Laboratory data

GaSb (F-43m, 1.5e+18 carriers per cm³, zincblende, n-type, Te-doped, horizontal Bridgman) | experimental | electron mobility 1680 cm²/(V s)
Ge (n-type, Sb-doped, 297 K Hall coefficient -624 cm3/C, Hall, 77 K) | experimental | electron mobility 11500 cm²/(V s)
GaN (bulk) | experimental | electron mobility 990 cm²/(V s)
GaSb (F-43m, zincblende) | experimental | electron mobility 7700 cm²/(V s)
Si (maximum (intrinsic or purest) value, 300 K) | experimental | electron mobility 1340 cm²/(V s)
Si (Fd-3m, diamond, purest material, drift, 300 K) | experimental | electron mobility 1450 cm²/(V s)
GaAs (290 K) | experimental | electron mobility 6800 cm²/(V s)
AgInSe2 (8e+11 carriers per cm³, n-type, annealed under maximal Se pressure, 300 K) | experimental | electron mobility 750 cm²/(V s)
InP (film, 1.2e+15 carriers per cm³, n-type, undoped epitaxial layer, MOCVD, Hall, 77 K) | experimental | electron mobility 75000 cm²/(V s)
Ce2.92S4 (2e+21 carriers per cm³) | experimental | electron mobility 3 cm²/(V s)
CdSe (P63mc, 1.7e+18 carriers per cm³, wurtzite, n-type, Hall) | experimental | electron mobility 558 cm²/(V s)
SiC (P63mc, 4H, n-type, N-doped, annealed at 2300 C, 100 K) | experimental | electron mobility 3100 cm²/(V s)